Ni (293 K) | lab-measured | Young's modulus 214 GPa
Zr75Cu19Al6 (amorphous, film) | lab-measured | Young's modulus 83.4 GPa
MnO (polycrystal, cubic, polycrystal average from single-crystal data, 293 K) | lab-measured | Young's modulus 173 GPa
FeB (orthorhombic) | lab-measured | Young's modulus 588.4 GPa